Measurements on PrMn2O5 (298 K) yield a unit cell of a = 7.54 Å, b = 8.66 Å, c = 5.7 Å.
By experiment, one obtains for Al66.8Pd21.2Ru12 (Fm-3, 1/0 cubic approximant, doubled face-centred cell) a unit cell of a = 15.606 Å.